| formula | heat capacity [J/(mol K)], experimental |
|---|---|
| VC0.8 (298 K) | 29.96 |
| Cd (298 K) | 25.6 |
| Be (298 K) | 17.4 |
| Cu (293 K) | 24.2 |
| Li (298.15 K) | 24.77 |
| BaCl2(H2O) (Pnma, 298 K) | 117.9 |
| FePO4(H2O)2 (amorphous, 298 K) | 189.41 |
| TiBe12 (303.15 K) | 222 |
| FeS2 (pyrite) | 65.55 |
| NaBr (275.63 K) | 50.8 |
| BeO (alpha, 298 K) | 25.62 |
| Pd (Fm-3m, fcc, 298.15 K) | 25.98 |